Measured properties

composition & method & unit cell \\
\hline
Pr2NiGe6 (Ce2CuGe6 type) & experiment & a = 4.034 Å, b = 4.112 Å, c = 21.722 Å \\
RhTe2 (Pa-3, pyrite, low-temperature form) & experiment & a = 6.441 Å \\
Sr(Ni0.33Nb0.67)O3 (hexagonal ordered perovskite) & experiment & a = 5.64 Å, c = 6.9 Å \\
TbFeO3 (distorted perovskite) & experiment & a = 5.326 Å, b = 5.602 Å, c = 7.635 Å \\
CsAl3P6O20 (MDO1 polytype) & experiment & a = 12.17 Å, b = 13.301 Å, c = 10.005 Å \\
Ba2InSbSe5 (orthorhombic, 153 K) & experiment & a = 4.305 Å, b = 18.968 Å, c = 13.034 Å \\
Dy0.33TaO3 (monoclinic perovskite, monoclinic, gamma = 90.8 deg) & experiment & a = 3.83 Å, b = 3.83 Å, c = 7.75 Å \\
BiLi (P4/mmm, α, L1_0) & experiment & a = 3.361 Å, c = 4.24 Å \\
Al2O3 (sapphire) & experiment & a = 4.763 Å \\
Cu2ZnGeSe4 (tetragonal) & experiment & a = 5.611 Å \\
MnTe0.6Se0.4 (P63/mmc, NiAs type) & experiment & a = 4.005 Å, c = 6.552 Å \\
Li2Ba6CdSn4S16 (cubic) & experiment & a = 14.668 Å \\
LaCo2B2 (I4/mmm, 298 K) & experiment & c = 10.215 Å \\
BaTiO3 (Pm-3m, cubic perovskite, 403 K) & experiment & a = 4.009 Å \\
SnCl2(H2O)2 (monoclinic) & experiment & a = 9.38 Å, b = 7.22 Å, c = 9.02 Å \\
Lu3Ga5O12 (Ia-3d, garnet) & experiment & a = 12.188 Å \\
AgHgSI (high-temperature modification, orthorhombic) & experiment & b = 8.477 Å \\
MgSiO3 (clinoenstatite) & experiment & a = 9.615 Å, b = 8.82 Å, c = 5.2 Å \\
CeNiIn (P-62m, Fe2P type) & experiment & a = 7.523 Å, c = 3.973 Å \\
TiB2 & experiment & a = 3.032 Å, c = 3.222 Å \\
RbGd2Fe4As4O2 (I4/mmm, 12442) & experiment & a = 3.901 Å, c = 31.343 Å \\
LiZnCrF6 (P42/mnm, trirutile) & experiment & a = 4.632 Å \\
ZrBi2 (orthorhombic) & experiment & a = 15.49 Å, b = 10.18 Å, c = 3.97 Å \\
ThTaN3 (Pm-3m, cubic perovskite) & experiment & a = 4.02 Å \\